Researchers measured LiNO3 (approximate) and found that its melting point is 255 °C.

When Cs2O (hexagonal) is measured, the melting point is 495 °C.

When NbO (cubic) is measured, the melting point is 1937 °C.

When MgAl2O4 is measured, the melting point is 2150 °C.

When NaFe(SO4)2 is measured, the melting point is 690 °C.

Researchers measured K15Na9Al8F48 and found that its melting point is 952 °C.

When ScI3 (hexagonal) is measured, the melting point is 920 °C.

Researchers measured Mg17Al12 (β, approximate) and found that its melting point is 460 °C.

When Pb4Pt is measured, the melting point is 350 °C.

When Tl2BiCl5 (incongruent) is measured, the melting point is 330 °C.

When TiCl4(POCl3)2 is measured, the melting point is 105 °C.

Researchers measured POCl3 and found that its melting point is 2 °C.

Researchers measured LaCl3 (P63/m, Ce-doped, 10 mol%) and found that its melting point is 859 °C.

When CsB3O5 is measured, the melting point is 842 °C.

Researchers measured Rb2WCl7 and found that its melting point is 726 °C.

When N2O3 (solid) is measured, the melting point is -101 °C.